Values from experiment

| compound | Debye temperature [K], experimental |
|---|---|
| KBr (from specific heat between half and 1.5 times theta, calorimetric) | 180 |